Experimental results

Researchers measured Mo (bcc, 100 g load) and found that its Knoop hardness is 220 kgf/mm².
Researchers measured MgO (Irtran-5 window material) and found that its Knoop hardness is 640 kgf/mm².
When TaC (Fm-3m, NaCl type, 50 g load) is measured, the Knoop hardness is 1800 kgf/mm².
When W2C (film, CVD coating on X155CrVMo12-1 steel with Ni-P interlayer, HK0.025) is measured, the Knoop hardness is 2105 kgf/mm².
Researchers measured SiC (F-43m, (111) face, cubic (β), 100 g load, indenter parallel to edge, polished face, frequent cracking) and found that its Knoop hardness is 2878 kgf/mm².
Researchers measured Al2O3 (R-3c, ceramic, α, 1000 g load, 99.5% alumina) and found that its Knoop hardness is 1440 kgf/mm².
When C (Fd-3m, (111) face, diamond, natural diamond) is measured, the Knoop hardness is 9000 kgf/mm².
Researchers measured Ge (298 K) and found that its Knoop hardness is 692 kgf/mm².